KNbO3 (at 633 nm, orthorhombic perovskite, polarised along c, the polar axis, least principal value, 295 K) | measured | refractive index 2.1687
Ni3(PO4)2(H2O)8 (C2/m, at 589 nm, arupite, greatest principal value) | measured | refractive index 1.68
TeO2 (at 1064.2 nm, paratellurite, in the basal plane, 298 K) | measured | refractive index 2.2005
Ca0.75Na0.25Al1.75Si2.25O8 (at 589 nm, bytownite, triclinic, greatest principal value) | measured | refractive index 1.574
K3Rh(NO2)6 | measured | refractive index 1.686
Mg3Si4O10(OH)2 (at 589 nm, talc, greatest principal value) | measured | refractive index 1.584
CdTe (at 10000 nm, 80 K) | measured | refractive index 2.6496
TiO2 (film, at 550 nm, indicative, varies with preparation) | measured | refractive index 2.318
NaF (at 200 nm) | measured | refractive index 1.38
SiO2 (at 589 nm, quartz, spot reading, 298 K) | measured | refractive index 1.54
Bi2O3 (at 632.8 nm) | measured | refractive index 2.6
CaMg(CO3)2 (at 589 nm, dolomite, along c) | measured | refractive index 1.5013
InP (at 310 nm, 300 K) | measured | refractive index 3.1037
Ca2B6O11(H2O)13 (at 589 nm, inyoite, synthetic, greatest principal value) | measured | refractive index 1.518
Ca(NO3)2(H2O)4 (at 589 nm, nitrocalcite, middle principal value) | measured | refractive index 1.498
BeO (at 589 nm, bromellite) | measured | refractive index 1.719